Laboratory data

When Mg3(AsO4)2 (298.15 K) is measured, the formation enthalpy is -3059.8 kJ/mol.